{"formula": "CaSO4 (anhydrite, 298 K)", "source": "experimental", "formation enthalpy [kJ/mol]": -1440}
{"formula": "S (β (monoclinic), relative to orthorhombic α-S, 298 K)", "source": "experimental", "formation enthalpy [kJ/mol]": 0.33}
{"formula": "AlNi", "source": "experimental", "formation enthalpy [kJ/mol]": -117}
{"formula": "Fe2PbI6", "source": "experimental", "formation enthalpy [kJ/mol]": -425}
{"formula": "MoOBr3", "source": "experimental", "formation enthalpy [kJ/mol]": -464}
{"formula": "Ca3Al2O6 (298 K)", "source": "experimental", "formation enthalpy [kJ/mol]": -3560}
{"formula": "MgCl2(NH3)", "source": "experimental", "formation enthalpy [kJ/mol]": -777}
{"formula": "FeOOH (goethite, 298.15 K)", "source": "experimental", "formation enthalpy [kJ/mol]": -559}
{"formula": "Sn(OH)2 (precipitated, 298 K)", "source": "experimental", "formation enthalpy [kJ/mol]": -561}
{"formula": "Cr3Si (298 K)", "source": "experimental", "formation enthalpy [kJ/mol]": -138}
{"formula": "KFe3(AlSi3O10)(OH)2 (annite, 298.15 K)", "source": "experimental", "formation enthalpy [kJ/mol]": -5160}
{"formula": "ZnSiO3 (298 K)", "source": "experimental", "formation enthalpy [kJ/mol]": -1260}
{"formula": "BaF2", "source": "experimental", "formation enthalpy [kJ/mol]": -1200}
{"formula": "HgO (298 K)", "source": "experimental", "formation enthalpy [kJ/mol]": -91}
{"formula": "Al2SiO5 (sillimanite, 298 K)", "source": "experimental", "formation enthalpy [kJ/mol]": -2590}
{"formula": "CuO (298 K)", "source": "experimental", "formation enthalpy [kJ/mol]": -155}
{"formula": "V8O15 (298 K)", "source": "experimental", "formation enthalpy [kJ/mol]": -5530}
{"formula": "ZrC (298 K)", "source": "experimental", "formation enthalpy [kJ/mol]": -188}
{"formula": "TiN (Fm-3m, NaCl type, 298 K)", "source": "experimental", "formation enthalpy [kJ/mol]": -337}
{"formula": "VCl3 (FeCl3 type)", "source": "experimental", "formation enthalpy [kJ/mol]": -586}
{"formula": "LaPd (298 K)", "source": "experimental", "formation enthalpy [kJ/mol]": -150}
{"formula": "CdSe (α, 298.15 K)", "source": "experimental", "formation enthalpy [kJ/mol]": -158}
{"formula": "Ca2MgSi2O7 (298 K)", "source": "experimental", "formation enthalpy [kJ/mol]": -3880}
{"formula": "Zr(SO4)2 (298.15 K)", "source": "experimental", "formation enthalpy [kJ/mol]": -2240}
{"formula": "CrN (fcc)", "source": "experimental", "formation enthalpy [kJ/mol]": -125}
{"formula": "PbS (Fm-3m, B1, 298.15 K)", "source": "experimental", "formation enthalpy [kJ/mol]": -99}
{"formula": "MoCl5 (monoclinic, 298 K)", "source": "experimental", "formation enthalpy [kJ/mol]": -527}
{"formula": "In2Te3 (ZnS type, 298 K)", "source": "experimental", "formation enthalpy [kJ/mol]": -199}
{"formula": "NiO (bunsenite, 298 K)", "source": "experimental", "formation enthalpy [kJ/mol]": -240}
{"formula": "CrO3 (Ama2, orthorhombic, 298 K)", "source": "experimental", "formation enthalpy [kJ/mol]": -590}
{"formula": "UB2 (298 K)", "source": "experimental", "formation enthalpy [kJ/mol]": -162}
{"formula": "Ti2O3 (α, 298 K)", "source": "experimental", "formation enthalpy [kJ/mol]": -1520}